Measured properties

According to lab measurements, Mg1.86Fe0.14SiO4 (olivine, 298 K) has an elastic constant C23 of 75.6 GPa.